Experimental results

## S2Br2 (frozen solid, liquid at room temperature)
Measured results
unit cell: a = 13.49 Å, b = 6.788 Å, c = 5.425 Å

## Cs2Zn(N3)4
Measured results
unit cell: a = 21.88 Å, b = 6.762 Å, c = 7.426 Å

## NaTaO3 (orthorhombic perovskite)
Measured results
unit cell: a = 3.885 Å, b = 5.478 Å, c = 5.524 Å

## MgAl2O4 (Fd-3m, spinel, synthetic)
Measured results
unit cell: a = 8.103 Å

## Nd1.845Ce0.155CuO4.00 (ceramic, annealed 40 h in argon, weak impurity peaks)
Measured results
unit cell: a = 3.948 Å, c = 12.078 Å

## K0.46Bi0.46Ba0.08TiO3 (ceramic, tetragonal, 298 K)
Measured results
unit cell: c = 4.02 Å

## SnSb2Te4 (trigonal)
Measured results
unit cell: a = 4.296 Å, c = 41.546 Å

## Zr (P63/mmc, hcp)
Measured results
unit cell: a = 3.236 Å, c = 5.151 Å

## Cs2MnCoF6 (R-3m, 12L elpasolite, Cs2NaCrF6 type)
Measured results
unit cell: a = 6.213 Å, c = 30.22 Å

## KN3 (I4/mcm, tetragonal)
Measured results
unit cell: a = 6.119 Å, c = 7.102 Å

## Ag2SO4 (powder, 9 K)
Measured results
unit cell: a = 5.796 Å, b = 12.667 Å, c = 10.224 Å

## FeP (MnP type (B31), Pbnm setting)
Measured results
unit cell: a = 5.793 Å, b = 5.187 Å, c = 3.093 Å